[measured] Np2O5 (298.15 K): formation enthalpy = -2162.7 kJ/mol